In the laboratory, Sr2IrO4 (temperature-independent susceptibility subtracted) shows a Curie-Weiss temperature of 236 K.

In the laboratory, ErNi2P2 shows a Curie-Weiss temperature of 4 K.

In the laboratory, TbNi2B2C (in the basal plane) shows a Curie-Weiss temperature of 6 K.

In the laboratory, MnCO3 shows a Curie-Weiss temperature of -40 K.

In the laboratory, CrSBr (along a) shows a Curie-Weiss temperature of 185 K.

In the laboratory, FeS (layered hexagonal) shows a Curie-Weiss temperature of -857 K.

In the laboratory, Co0.4Zn0.6Al2O4 (Fd-3m, spinel) shows a Curie-Weiss temperature of -3 K.

In the laboratory, Yb2Ti2O7 (Fd-3m, pyrochlore) shows a Curie-Weiss temperature of 0.71 K.

In the laboratory, Fe2(PO4)Cl (Curie-Weiss fit, 9-78 K) shows a Curie-Weiss temperature of -29 K.

In the laboratory, GdAg (Pm-3m, CsCl type) shows a Curie-Weiss temperature of -84 K.

According to lab measurements, EuY2S4 (Pnma, CaFe2O4 type) has a Curie-Weiss temperature of -1 K.

In the laboratory, Dy0.8Er0.2Al2 shows a Curie-Weiss temperature of 55 K.

According to lab measurements, Cu0.886Mn0.114 (10 wt% Mn, 293 to 473 K) has a Curie-Weiss temperature of 77 K.

According to lab measurements, MnSe (Fm-3m, α, B1) has a Curie-Weiss temperature of -373 K.

According to lab measurements, NiS has a Curie-Weiss temperature of -3000 K.

In the laboratory, Pd0.99Fe0.01 (Fm-3m, fcc, modified Curie-Weiss fit, moment scaled with matrix susceptibility) shows a Curie-Weiss temperature of 55 K.

In the laboratory, UTl3 (Pm-3m) shows a Curie-Weiss temperature of -150 K.

In the laboratory, Gd2Br2C2 shows a Curie-Weiss temperature of -37 K.

In the laboratory, Mn3N2 shows a Curie-Weiss temperature of -1070 K.

According to lab measurements, EuFe2P2 has a Curie-Weiss temperature of 39 K.

According to lab measurements, Fe4(Fe(CN)6)3(H2O)14.5 (fit above 77 K) has a Curie-Weiss temperature of 15 K.

In the laboratory, Nd(NO3)3 shows a Curie-Weiss temperature of -49 K.

In the laboratory, PrAu2In (Fm-3m, L2_1 (Heusler)) shows a Curie-Weiss temperature of -5 K.

According to lab measurements, Pr (α, fit 15-290 K) has a Curie-Weiss temperature of -22 K.